Experimental results

C (Fd-3m, diamond, natural type IIb, p-type, Hall, 290 K) | experimental | hole mobility 1600 cm²/(V s)
GaAs (film, 3e+14 carriers per cm³, p-type, undoped epitaxial layer, 77 K) | experimental | hole mobility 7850 cm²/(V s)
Si (film, 1.9e+16 carriers per cm³, p-type, 1.5 um heteroepitaxial (100) film on sapphire, deposited at 1050 C, after oxidation, Hall) | experimental | hole mobility 195 cm²/(V s)
In0.52Al0.48As (1e+17 carriers per cm³, p-type, carriers is acceptor doping, 300 K) | experimental | hole mobility 180 cm²/(V s)
GaAs (doping 1e17 cm-3, drift, 300 K) | experimental | hole mobility 220 cm²/(V s)
Bi2Te3 (298 K) | experimental | hole mobility 400 cm²/(V s)
Zn | experimental | hole mobility 7 cm²/(V s)
GaAs0.22Sb0.78 (1e+20 carriers per cm³, melt grown, 300 K) | experimental | hole mobility 145 cm²/(V s)
PbSe (film, 2.1e+17 carriers per cm³, p-type, epilayer on BaF2, Se enriched, Hall coefficient at 1 T, Hall, 300 K) | experimental | hole mobility 335 cm²/(V s)
Si (lattice (intrinsic) mobility) | experimental | hole mobility 480 cm²/(V s)
GaN (film, 1.4e+20 carriers per cm³, p-type, heavily Mg-doped, impurity-band conduction likely, MBE grown at 700 C, Hall, 298 K) | experimental | hole mobility 2.5 cm²/(V s)
InSb (high-purity, undoped) | experimental | hole mobility 1250 cm²/(V s)
HgTe (298 K) | experimental | hole mobility 350 cm²/(V s)
ZnTe (film, 2.5e+17 carriers per cm³, p-type, polycrystalline, 1 at.% Cu, annealed at 400 C, Hall, 298 K) | experimental | hole mobility 21 cm²/(V s)
C (diamond II) | experimental | hole mobility 1600 cm²/(V s)
GaAs (film, undoped p-type, As-rich growth, highest measured, Hall, 77 K) | experimental | hole mobility 4200 cm²/(V s)